AgAsS2 (C2/c, smithite, calculated from X-ray cell) | measured | density 4.9 g/cm³
(NH4)2SO4 (Pnma, mascagnite) | measured | density 1.8 g/cm³